Reported measurements

By experiment, one obtains for Ca (293 K) a unit cell of a = 5.582 Å.

Measurements on V5O9 (triclinic) yield a unit cell of a = 5.475 Å, b = 6.994 Å, c = 8.718 Å.

By experiment, one obtains for Ti (P63/mmc, hcp, derived from rounded cell volume and c/a, 293 K) a unit cell of a = 2.95 Å, c = 4.69 Å.

Measurements on Nb3Sn (Pm-3n, β-W type, sintered at 1000 C) yield a unit cell of a = 5.292 Å.

Measurements on Pb2ScSbO6 (Fm-3m, double perovskite) yield a unit cell of a = 8.105 Å.

Measurements on NdSF (P4/nmm, powder, PbFCl type) yield a unit cell of c = 6.91 Å.

By experiment, one obtains for BaYb0.5Nb0.5O3 (perovskite, cubic or pseudocubic cell) a unit cell of a = 4.192 Å.

Measurements on Tl2Ba2CuO6 (Tl-2201, tetragonal) yield a unit cell of a = 3.9 Å, c = 23.2 Å.

By experiment, one obtains for Fe2TiO4 (Fd-3m, ulvöspinel, approximate) a unit cell of a = 8.54 Å.

By experiment, one obtains for Bi2Sr2Ca2Cu3O10 (I4/mmm, BSCCO-2223) a unit cell of a = 3.814 Å, c = 37 Å.

By experiment, one obtains for ThC2 (β, tetragonal, high-temperature phase) a unit cell of a = 4.221 Å, c = 5.394 Å.

Measurements on VC (fcc) yield a unit cell of a = 4.19 Å.